Reported measurements

formula, source, density [kg/m³]
Gd2O3, measured, 7630
InSe, measured, 5560
"TaB2 (P6/mmm, AlB2 type)", measured, 12540
"(ZrO2)0.98(Y2O3)0.02 (P42/nmc, tetragonal, 298 K)", measured, 6060
"Pb (solid at melting point, 600 K)", measured, 11020
Ce (400 K), measured, 6850
Cu0.706Zn0.294 (293 K), measured, 8440
Fe (1000 K), measured, 7650